Values from experiment

As measured, Mg2SiO4 (forsterite, 300 to 2143 K) is found to have a linear thermal expansion coefficient of 13 10⁻⁶/K. As measured, Y (P63/mmc, α, hcp, along c, 300 K) is found to have a linear thermal expansion coefficient of 19.2 10⁻⁶/K. As measured, Si3N4 (β, 313 to 1473 K) is found to have a linear thermal expansion coefficient of 3.4 10⁻⁶/K. Al (building-grade metal) was studied experimentally, and its linear thermal expansion coefficient equals 23.2 10⁻⁶/K. As measured, SiO2 (hexagonal, along c, 298 K) is found to have a linear thermal expansion coefficient of 6.8 10⁻⁶/K. VC0.41 (hexagonal, 298 to 1273 K) was studied experimentally, and its linear thermal expansion coefficient equals 6.94 10⁻⁶/K. As measured, Ca3Mn2O7 (uniaxial, along one axis only, 250 to 350 K) is found to have a linear thermal expansion coefficient of -3.6 10⁻⁶/K. As measured, GaN (hexagonal, in the basal plane) is found to have a linear thermal expansion coefficient of 5.6 10⁻⁶/K. Sr (Fm-3m, fcc, 85 K) was studied experimentally, and its linear thermal expansion coefficient equals 18.45 10⁻⁶/K. Cd (hexagonal) was studied experimentally, and its linear thermal expansion coefficient equals 29.7 10⁻⁶/K. Si3N4 (ceramic, reaction-sintered) was studied experimentally, and its linear thermal expansion coefficient equals 2.99 10⁻⁶/K. As measured, Si (680 K) is found to have a linear thermal expansion coefficient of 4 10⁻⁶/K. Ti4AlN3 (along c) was studied experimentally, and its linear thermal expansion coefficient equals 8.8 10⁻⁶/K. As measured, Cu (linear term at 0 C of quadratic fit to measured length, 273 K) is found to have a linear thermal expansion coefficient of 16.07 10⁻⁶/K. As measured, ZrO2 (cubic, mean, 293 to 973 K) is found to have a linear thermal expansion coefficient of 11 10⁻⁶/K. Y2Mo3O12 (10 mol% Ce3+ doped, free of crystal water) was studied experimentally, and its linear thermal expansion coefficient equals 3.53 10⁻⁶/K.